Measured properties

composition, source, bond length [Å]
"Sr (P63/mmc, hcp, for Sr-Sr, 573 K)", lab-measured, 4.32
"KNiIO6 (P312, PbSb2O6 type, for I-O)", lab-measured, 1.85